Reported measurements

Task: give the experimental result for Fe2(SO4)3(H2O)7 (at 589 nm, kornelite, artificial crystals, middle principal value).
Answer: refractive index 1.586